Values from experiment

In the laboratory, NaF shows an elastic constant C11 of 97.1 GPa.
In the laboratory, NaF (adiabatic, 298 K) shows an elastic constant C11 of 96 GPa.